Reported measurements

Experiments find that Al2O3 (alumina, substrate material, 373 K) has a thermal conductivity of 31 W/(m K). Experiments find that PbSe (p-type, 5.4e18 cm-3 at 300 K, 80 K) has a thermal conductivity of 5.2 W/(m K). Experiment gives Cu (373 K) a thermal conductivity of 392 W/(m K). Experiments find that Al (99.5% purity, 293 K) has a thermal conductivity of 221 W/(m K). Experiments find that VN (typical recommended value, 298 K) has a thermal conductivity of 11 W/(m K). Experiment gives Gd2Zr2O7 (Fd-3m, ceramic, pyrochlore, 1073 K) a thermal conductivity of 1.6 W/(m K). Experiments find that TaC0.97 (approximate value, 293 K) has a thermal conductivity of 19.9 W/(m K). Experiment gives Ga2O3 (β, Sn-doped, along [001], 298 K) a thermal conductivity of 16.5 W/(m K). Experiments find that BeO (ceramic, nominally 99.5% pure, 293 K) has a thermal conductivity of 280 W/(m K). Experiment gives In (200 K) a thermal conductivity of 90 W/(m K). Experiment gives Na (273 K) a thermal conductivity of 138 W/(m K). Experiments find that Al2O3 (ruby, 298 K) has a thermal conductivity of 32 W/(m K). Experiment gives Ge30.1P15.9Te7.4 (Pm-3n, type-I clathrate, 300 K) a thermal conductivity of 0.9 W/(m K). Experiments find that Ni (approximate, at unspecified elevated temperature) has a thermal conductivity of 69.2 W/(m K). Experiments find that Si (amorphous) has a thermal conductivity of 1.05 W/(m K). Experiment gives La (polycrystal, 80 K) a thermal conductivity of 9.4 W/(m K).